Experimental results

composition, source, density [g/cm³]
"Tl4SnS4 (monoclinic, calculated from X-ray cell)", measured, 6.8
KN3, measured, 2.038
Sb2VO5 (stibivanite), measured, 5.12
"Co86.5P13.5 (amorphous, electrodeposited foil)", measured, 7.94
"BaSnO3 (Pm-3m, cubic perovskite, calculated from lattice constant)", measured, 7.23
"Ti2O3 (R-3c, corundum type)", measured, 4.57
"Na0.62WO3 (cubic, X-ray density)", measured, 7.241
"Y3Sc2Ga3O12 (Ia-3d, garnet, Nd,Cr-doped laser crystal)", measured, 5.36
VP, measured, 5
"NaAlSiO4 (nepheline, natural mineral, Southeast Tuva)", measured, 2.62
Mg3Si4O10(OH)2 (talc), measured, 2.75
Mn3(PO4)2, measured, 3.798
"Ca4Al2O7(H2O)13 (trigonal-hexagonal, 298 K)", measured, 2.02
"MnY2S4 (Cmcm, orthorhombic)", measured, 3.975
"Ca2Mn(PO4)2(H2O)2 (P-1, fairfieldite, X-ray density)", measured, 3.095
NH4Fe(SO4)2(H2O)12 (298 K), measured, 1.7